composition, source, heat of fusion [kJ/mol]
Na2WO4, experimental, 24
Hf, experimental, 27
NaCl, experimental, 30
"CuF2 (P21/c, monoclinic)", experimental, 55
NH4NO3 (solid), experimental, 6.1
NaOH(H2O), experimental, 16
U, experimental, 8.5
GeTe, experimental, 47
SrSiO3, experimental, 56
"Eu (Im-3m, bcc)", experimental, 9.2
Mg (923 K), experimental, 9
MoF5, experimental, 6.1
"Al (Fm-3m, fcc)", experimental, 11
ErCl3, experimental, 33
Na, experimental, 2.6
"LiH (natural Li, from LiH-Li2O and LiH-CaH2 systems)", experimental, 20